Laboratory data

- Cu (approximate, at unspecified elevated temperature): thermal conductivity (measured) 351 W/(m K)
- LiYF4 (Nd-doped): thermal conductivity (measured) 8 W/(m K)
- Au (Fm-3m, fcc, 273 K): thermal conductivity (measured) 314 W/(m K)
- MgO (Fm-3m, periclase, 1073 K): thermal conductivity (measured) 8.7 W/(m K)
- Al (373 K): thermal conductivity (measured) 221 W/(m K)
- Li: thermal conductivity (measured) 76.1 W/(m K)
- Au (200 K): thermal conductivity (measured) 327 W/(m K)
- MgO (ceramic, approximate, 373 K): thermal conductivity (measured) 36 W/(m K)
- B12As2 (film, icosahedral, rhombohedral, CVD film on 6H-SiC grown at 1450 C, 298 K): thermal conductivity (measured) 27 W/(m K)
- Hg (solid, 200 K): thermal conductivity (measured) 32 W/(m K)
- Mg (P63/mmc, hcp, 800 K): thermal conductivity (measured) 146 W/(m K)
- Pu0.967Ga0.033 (1.0 wt% Ga alloy, 300 K): thermal conductivity (measured) 9 W/(m K)
- SiC (ceramic, α (6H with 4H and 15R), pressureless sintered with B and C additives, not fully dense, 1373 K): thermal conductivity (measured) 23 W/(m K)
- ZrSiO4 (ceramic, zircon, 5-15% porosity, 373 K): thermal conductivity (measured) 6.28 W/(m K)
- SrF2 (200 K): thermal conductivity (measured) 13.4 W/(m K)
- Cr (100 K): thermal conductivity (measured) 158 W/(m K)
- Gd (total, at twice the Debye temperature): thermal conductivity (measured) 11 W/(m K)
- BN (F-43m, polycrystal, cubic (zincblende), polycrystalline compact, 300 K): thermal conductivity (measured) 200 W/(m K)
- Al2O3 (amorphous, film, 5-100 nm sputtered film, through-thickness, from diffusivity with bulk density and heat capacity, 298 K): thermal conductivity (measured) 2.9 W/(m K)
- ZrC (373 K): thermal conductivity (measured) 17 W/(m K)
- Al2O3 (ceramic, sintered corundum, 673 K): thermal conductivity (measured) 7.95 W/(m K)
- Ta4AlC3 (1300 K): thermal conductivity (measured) 26 W/(m K)
- Ni (298 K): thermal conductivity (measured) 90.92 W/(m K)
- SrTi0.9Ta0.1O3 (752 K): thermal conductivity (measured) 4.4 W/(m K)